compound	band gap (measured) [eV]
WS2 (2H, bulk, indirect)	1.4
CeO2	3.15
RbHgSbSe3 (monoclinic)	1.75
Ga0.508In0.492P (film, direct, spontaneously ordered along [111], PL peak energy, photoluminescence peak, 298 K)	1.81
As2Se3 (amorphous)	1.6
BAs (indirect, ellipsometry, 298 K)	2.02
CuSbS2 (chalcostibite)	1.5
ZnO (P63mc, zincite, B valence band, extrapolated to 0 K, photoreflectance, 0 K)	3.44